It takes 0.94 eV to lift an electron across the bandgap of copper cadmium tin selenide.

What is the bandgap of CsCdCeSe₃? It is 2.4 eV.